- Zr0.944Y0.056O1.972 (ceramic, tetragonal, 2.9 mol% Y2O3 stabilised (Y-TZP)): linear thermal expansion coefficient (experimental) 11 10⁻⁶/K
- Sb (average over crystal axes, 400 K): linear thermal expansion coefficient (experimental) 11.4 10⁻⁶/K
- VC (298 to 1273 K): linear thermal expansion coefficient (experimental) 7.25 10⁻⁶/K
- C (Fd-3m, diamond, 500 K): linear thermal expansion coefficient (experimental) 2.3 10⁻⁶/K